compound, source, thermal conductivity [W/(m K)]
"CeFe4P12 (Im-3, polycrystal, 1.4e+19 carriers per cm³, filled skutterudite, p-type, hot-pressed, 99% dense, 300 K)", measured, 14
Ag0.96Pd0.04 (273 K), measured, 232
Ge (273 K), measured, 62.8
"BiCuSeO (P4/nmm, undoped, total, 298 K)", measured, 0.9
"MgO (ceramic, 373 K)", measured, 38
MgF2 (293 K), measured, 15
Fe (1073 K), measured, 30.3
Au (293 K), measured, 312
"Sc2O3 (Ia-3, bixbyite, 298 K)", measured, 17
"CaO (ceramic, 1273 K)", measured, 7
Cr (573 K), measured, 81
"SiO2 (quartz, along c, 100 K)", measured, 38.9
"Fe2O3 (haematite, along c, 298 K)", measured, 12.1
"Cu4GeSnSe6 (F-43m, B3)", measured, 3.56
"CaMg(CO3)2 (dolomite, 293 K)", measured, 5.51
"Al2O3 (ceramic, 99.5% pure, 298 K)", measured, 30
"AlN (P63mc, film, wurtzite, (002)-oriented film grown by HiPIMS)", measured, 250
"Al2O3 (ceramic, 99.5% pure, over 98% dense, 773.15 K)", measured, 11.4
"MgAl2O4 (ceramic, 99.8% pure, 973 K)", measured, 5
Mg (273 K), measured, 172.12
"Se (trigonal (point group 32), in the basal plane, 298 K)", measured, 1.31
"CoSb3 (skutterudite, 298 K)", measured, 10.8
"Ru (P63/mmc, hcp)", measured, 110
"Al (99.75% pure, 273 K)", measured, 230
"UN (face-centered cubic, average over temperature range, 473 to 1273 K)", measured, 21
Cd (100 K), measured, 110
"Cd (highest-purity specimen, 100 K)", measured, 110
"AlSb (p-type, 150 K)", measured, 115
Ag0.9Pd0.1, measured, 142
Sb (298 K), measured, 24
"C (Fd-3m, diamond, type Ib, 100-1000 ppm dispersed N, with catalyst metal impurities)", measured, 900
Ag (373 K), measured, 416